[lab-measured] Fe17Y2 ((R) rhombohedral): unit cell = a = 8.48 Å, c = 12.45 Å
[lab-measured] Ag3Mg (ordered): unit cell = a = 4.11 Å
[lab-measured] TiSb (P63/mmc, NiAs type, 298 K): unit cell = a = 4.1 Å, c = 6.28 Å
[lab-measured] ZnSO3(H2O)2 (monoclinic): unit cell = a = 6.42 Å, b = 8.52 Å, c = 7.57 Å
[lab-measured] Hg3In2Te6 (sphalerite type, low-temperature modification, ordered, tripled cubic cell): unit cell = a = 18.87 Å
[lab-measured] Ca3MgSi2O8 (merwinite): unit cell = a = 13.24 Å, b = 5.29 Å, c = 9.33 Å
[lab-measured] NH4H2PO4 (I-42d, I (tetragonal), 298 K): unit cell = a = 7.5 Å, c = 7.55 Å
[lab-measured] H2O (P63/mmc, ice Ih, 273 K): unit cell = a = 4.52 Å, c = 7.37 Å